Experimental results

| compound | superconducting temperature [K], experimental |
|---|---|
| MgB2 (polycrystal, undoped Fe-sheathed tape, minor MgO impurity) | 37.5 |
| Bi1.8Pb0.2Ba1.85Ti0.15Ca2Cu3O10 (ceramic, midpoint of resistive transition, nominal composition) | 115.95 |
| Cr3Ge (Pm-3n, A15, highest reported, composition may deviate from 3:1) | 1.2 |
| La1.85Ba0.15CuO4 (zero resistance, slightly oxygen deficient) | 25 |